Laboratory data

According to lab measurements, CaZrTi2O7 (ceramic, zirconolite, 98% dense, 298 to 1000 K) has a linear thermal expansion coefficient of 9.04 10⁻⁶/K.

According to lab measurements, Mn (γ, 100 K) has a linear thermal expansion coefficient of 8.1 10⁻⁶/K.